Task: give the experimental result for H2O (ice Ih, for CH4).
Answer: heat of adsorption 0.13 eV

Q: What heat of adsorption has been measured for W (zero coverage limit, for Na)?
A: 2.7 eV.

Task: give the experimental result for Mo (polycrystal, mean desorption energy from Arrhenius fit of surface lifetime, per adatom, for Na, 930 to 1330 K).
Answer: heat of adsorption 2.6 eV

Q: What heat of adsorption has been measured for GaAs ((111) face, desorption energy, chemisorbed Ga, for Ga)?
A: 2.5 eV.

Task: give the experimental result for Cu (polycrystal, isosteric, sintered copper, extrapolated to zero coverage, for Ne, 10 K).
Answer: heat of adsorption 0.034 eV

Q: What heat of adsorption has been measured for Fe ((100) face, binding energy relative to free H atom, for H)?
A: 2.8 eV.